Values from experiment

[experimental] PbSe: volume thermal expansion coefficient = 63 10⁻⁶/K
[experimental] Ti (300 K): volume thermal expansion coefficient = 26 10⁻⁶/K
[experimental] KMg3AlSi3O10(OH)2 (phlogopite): volume thermal expansion coefficient = 20 10⁻⁶/K
[experimental] MgAl2O4 (Fd-3m, spinel, natural spinel, 943 K): volume thermal expansion coefficient = 29 10⁻⁶/K
[experimental] Mn3Al2Si3O12 (Ia-3d, garnet, 298 K): volume thermal expansion coefficient = 20 10⁻⁶/K
[experimental] AgAu(CN)4: volume thermal expansion coefficient = 41 10⁻⁶/K
[experimental] NaAlSi3O8 (high albite): volume thermal expansion coefficient = 27 10⁻⁶/K
[experimental] Ag2SO4 (195 to 288 K): volume thermal expansion coefficient = 60 10⁻⁶/K